According to lab measurements, CuBi2O4 (photocathode material) has a band gap of 1.5 eV.

According to lab measurements, CdSe (direct, 0 K) has a band gap of 1.83 eV.

According to lab measurements, GaAs (film, nominal junction gap) has a band gap of 1.4 eV.

According to lab measurements, C (Fd-3m, diamond, type II diamond, 300 K) has a band gap of 5.47 eV.

According to lab measurements, Li2CdGeS4 (orthorhombic) has a band gap of 3.1 eV.

In the laboratory, CdS (direct, 0 K) shows a band gap of 2.6 eV.

In the laboratory, PbSe (at L point, 300 K) shows a band gap of 0.27 eV.

In the laboratory, Si (zero-temperature limit, 0 K) shows a band gap of 1.17 eV.

According to lab measurements, SnS (Pnma, herzenbergite) has a band gap of 1.01 eV.

According to lab measurements, SiC (P63mc, 4H, exciton energy gap, exciton binding energy not added, optical absorption, 0 K) has a band gap of 3.26 eV.

In the laboratory, CaTa2O6 shows a band gap of 4.0 eV.

According to lab measurements, Sb2Te3 (R-3m, rhombohedral) has a band gap of 0.21 eV.

According to lab measurements, BN (P63/mmc, hexagonal, approximate value) has a band gap of 5.5 eV.

According to lab measurements, GaP (F-43m, zincblende, indirect, 4 K) has a band gap of 2.34 eV.

In the laboratory, Cd0.8Zn0.2Te (approximate value) shows a band gap of 1.6 eV.

In the laboratory, ZnGeAs2 (I-42d, chalcopyrite, 300 K) shows a band gap of 1.15 eV.

In the laboratory, CdSnAs2 (298 K) shows a band gap of 0.26 eV.

According to lab measurements, Si3N4 (amorphous, film, LPCVD, 4-8 at.% H) has a band gap of 5.0 eV.

According to lab measurements, Sn (α, 0 K) has a band gap of 0.0 eV.

In the laboratory, AgGaS2 shows a band gap of 2.68 eV.

According to lab measurements, CuInS2 (I-42d, film, chalcopyrite, solar cell absorber) has a band gap of 1.5 eV.

In the laboratory, CdGa2Se4 (I-4, indirect, optical absorption) shows a band gap of 2.25 eV.

According to lab measurements, SnS2 (n-type) has a band gap of 2.1 eV.

In the laboratory, In4S5 (p-type, from half-maximum of long-wavelength photoresponse edge, photoconductivity spectral edge, 293 K) shows a band gap of 0.9 eV.